| compound | ordered moment [μB], measured |
|---|---|
| ErBa2Cu4O8 (powder, saturation, moment approximately along b, for Er) | 3.9 |
| ErCrO3 (orthorhombic perovskite, for Cr) | 2.9 |
| PuFe2 (for Pu) | 0.45 |
| Mn2SiO4 (Pnma, tephroite, M2 site, antiferromagnetic component, in applied magnetic field, for Mn, 20 K) | 4.33 |